- Ga2S3 (α, monoclinic): optical gap (experimental) 3.44 eV